Values from experiment

compound, source, thermal conductivity [W/(m K)]
"Al6Si2O13 (ceramic, mullite, 1273 K)", experimental, 4
Pt (1273 K), experimental, 78.7
"TiN (Fm-3m, B1, 298 K)", experimental, 19.3
"Si (Fd-3m, diamond cubic, 298 K)", experimental, 141